As measured, CdSe (mean value) is found to have an electron mass of 0.13 m_e.
GaAs (approximate, rounded value) was studied experimentally, and its electron mass equals 0.07 m_e.
AlAs (X valley, recommended value, longitudinal) was studied experimentally, and its electron mass equals 0.97 m_e.
As measured, GaAs (F-43m, zincblende) is found to have an electron mass of 0.064 m_e.
Eu8Ga16Ge30 (Pm-3n, β, clathrate type I, n-type, deduced from transport, approximate) was studied experimentally, and its electron mass equals 3.2 m_e.
GaN (hexagonal) was studied experimentally, and its electron mass equals 0.22 m_e.
As measured, GaN (from 1s-2p± splitting of shallow donors, 4 K) is found to have an electron mass of 0.22 m_e.
C (Fd-3m, diamond, transverse) was studied experimentally, and its electron mass equals 0.28 m_e.
ZnS (conduction band edge) was studied experimentally, and its electron mass equals 0.2 m_e.
As measured, Hg0.8025Cd0.1975Te (3.1e+15 carriers per cm³, n-type, degenerate, at the Fermi level, 4.2 K) is found to have an electron mass of 0.00755 m_e.
Si (conductivity (harmonic average) mass) was studied experimentally, and its electron mass equals 0.259 m_e.
InP (at Γ) was studied experimentally, and its electron mass equals 0.077 m_e.
InSb was studied experimentally, and its electron mass equals 0.0155 m_e.
As measured, GaAs (band-edge mass, conduction band minimum, 293 K) is found to have an electron mass of 0.068 m_e.
GaAs (F-43m, zincblende) was studied experimentally, and its electron mass equals 0.0648 m_e.
As measured, Ga2O3 (β) is found to have an electron mass of 0.28 m_e.
As measured, Mg2Sn (Fm-3m, antifluorite) is found to have an electron mass of 1.2 m_e.
GaAs (film, n-type VPE, ND 1.46e14 cm-3, cyclotron mass at 119 um, about 61 kOe) was studied experimentally, and its electron mass equals 0.0676 m_e.
As measured, InAs (F-43m, zincblende, density-of-states, 77 K) is found to have an electron mass of 0.023 m_e.
InN (P63mc, wurtzite, band-edge, recommended value) was studied experimentally, and its electron mass equals 0.07 m_e.
As measured, InAs (zone-centre conduction band minimum) is found to have an electron mass of 0.024 m_e.
SiC (P63mc, 6H, density-of-states) was studied experimentally, and its electron mass equals 2.34 m_e.
SiC (P63mc, film, 4H, n-type epitaxial layer, along c) was studied experimentally, and its electron mass equals 0.29 m_e.
Si (average weighted mass) was studied experimentally, and its electron mass equals 1.08 m_e.
As measured, GaAs (from quadratic shift of diode emission line, shallow donor or exciton model, 4.2 K) is found to have an electron mass of 0.071 m_e.
ZnSe (F-43m, zincblende, 300 K) was studied experimentally, and its electron mass equals 0.14 m_e.
As measured, CrSi2 (density-of-states, approximate) is found to have an electron mass of 7 m_e.
As measured, AlAs (density-of-states, X minima, including all 3 valleys) is found to have an electron mass of 0.71 m_e.
Ge (band curvature, longitudinal, 298 K) was studied experimentally, and its electron mass equals 1.588 m_e.
Si (Fd-3m, diamond, 300 K) was studied experimentally, and its electron mass equals 0.33 m_e.
Ge (conductivity (mobility) mass) was studied experimentally, and its electron mass equals 0.12 m_e.
As measured, PbS (Fm-3m, NaCl type, density-of-states, single valley) is found to have an electron mass of 0.088 m_e.